{"formula": "Ta (grade Ta-ES)", "source": "measured", "Young's modulus [GPa]": 172}
{"formula": "Nb3Sn (Pm-3n, polycrystal, A15, doped with 0.4 at.% Zr, 300 K)", "source": "measured", "Young's modulus [GPa]": 140}